Values from experiment

Experiment gives Ga2O3 (C2/m, (-201) face, β) a Vickers hardness of 12.5 GPa.

Experiment gives SiO2 (quartz, microhardness) a Vickers hardness of 11.2 GPa.

Experiments find that SiC (ceramic, α, sintered) has a Vickers hardness of 27.5 GPa.

Experiments find that TiB2 (ceramic, load 0.5 N, fine-grained, sintered 1400 C at 4 GPa, 1-3% porosity, 293 K) has a Vickers hardness of 31.5 GPa.